[measured] SiC (for Al): diffusion prefactor D0 = 8 cm²/s
[measured] Ni (Fm-3m, fcc, for H): diffusion prefactor D0 = 0.002 cm²/s
[measured] Fe (γ, Fe + 0.1% Al, for O): diffusion prefactor D0 = 5.8 cm²/s
[measured] V (for V, 1323 to 1823 K): diffusion prefactor D0 = 1.8 cm²/s
[measured] U (γ, for Nb, 1050 to 1350 K): diffusion prefactor D0 = 0.049 cm²/s
[measured] Ti0.98Al0.02 (β, for Al, 1256 to 1523 K): diffusion prefactor D0 = 1.4e-05 cm²/s
[measured] Si (interstitial component, for Au, 973 to 1573 K): diffusion prefactor D0 = 0.00024 cm²/s
[measured] Ni0.99Sn0.01 (polycrystal, chemical interdiffusion, for Sn, 1223 to 1473 K): diffusion prefactor D0 = 2.5 cm²/s
[measured] Ti (polycrystal, β, 98.94% pure, for W, 1173 to 1523 K): diffusion prefactor D0 = 0.0036 cm²/s
[measured] Cu0.67Be0.33 (β, intrinsic diffusion, about 33 at% Be, for Cu): diffusion prefactor D0 = 0.045 cm²/s
[measured] In (for In, along c, 317 to 417 K): diffusion prefactor D0 = 2.7 cm²/s
[measured] Si (for B): diffusion prefactor D0 = 0.7 cm²/s
[measured] CdTe (at P(Cd, c.s.), for In, 873 to 1173 K): diffusion prefactor D0 = 0.00033 cm²/s
[measured] Si (average D, concentration dependence neglected, for Sb, 1368 to 1653 K): diffusion prefactor D0 = 5.6 cm²/s
[measured] Fe (Im-3m, bcc, activation energy lower below 400 C, for C): diffusion prefactor D0 = 2.2 cm²/s
[measured] Mo (for Mo, 2153 to 2543 K): diffusion prefactor D0 = 1.8 cm²/s
[measured] Fe (α, control samples without ultrasound, for C): diffusion prefactor D0 = 0.055 cm²/s
[measured] Fe (Fm-3m, γ, for N, 1183 to 1664 K): diffusion prefactor D0 = 0.91 cm²/s
[measured] Si (intrinsic Si, neutral-vacancy component, for Ga): diffusion prefactor D0 = 0.37 cm²/s
[measured] Fe (polycrystal, γ, for Hf, 1383 to 1633 K): diffusion prefactor D0 = 3600 cm²/s
[measured] Ag (Fm-3m, fcc, for Cu): diffusion prefactor D0 = 1.2 cm²/s
[measured] Fe (α, for N): diffusion prefactor D0 = 0.0049 cm²/s
[measured] CdS (high Cd pressure, via S vacancies, for S): diffusion prefactor D0 = 3e-06 cm²/s
[measured] SiO2 (amorphous, film, for H2): diffusion prefactor D0 = 0.00056 cm²/s